Laboratory data

Researchers measured CoAl (Pm-3m, CsCl type) and found that its unit cell is a = 2.862 Å. Researchers measured K3ZrF7 (Fm-3m, cubic) and found that its unit cell is a = 8.95 Å.